Experiment gives Ni ((100) face, chemisorption region, coverage up to about 0.35, for O2) a heat of adsorption of 500 kJ/mol.

Experiments find that Cr ((110) face, for N2) has a heat of adsorption of 14 kJ/mol.

Experiments find that Mo (for O2) has a heat of adsorption of 720 kJ/mol.

Experiments find that Fe3O4 ((111) face, for CO) has a heat of adsorption of 30.4 kJ/mol.

Experiment gives W (physisorption, for Ar) a heat of adsorption of 7.9 kJ/mol.

Experiments find that W (physisorption, for Ar) has a heat of adsorption of 7.98 kJ/mol.

Experiment gives Cr (initial heat, dissociative adsorption, for N2) a heat of adsorption of 439 kJ/mol.

Experiment gives Pt (polycrystal, zero coverage limit, for O2, 298 K) a heat of adsorption of 294 kJ/mol.

Experiment gives Nb (standard enthalpy, third-law analysis assuming mobile adsorption, for Bk, 1671 K) a heat of adsorption of 373 kJ/mol.

Experiments find that Fe (chemisorption enthalpy, for H2) has a heat of adsorption of 134 kJ/mol.

Experiment gives Cr (film, initial heat, dissociative, per N2, for N2, 298 K) a heat of adsorption of 439 kJ/mol.

Experiments find that Fe (polycrystal, initial heat, low coverage, for CO) has a heat of adsorption of 155 kJ/mol.